Measured properties

## KCl (for Cl)
Lab-measured results
vacancy migration energy: 23 kcal/mol

## NaBr (for Na)
Lab-measured results
vacancy migration energy: 18.4 kcal/mol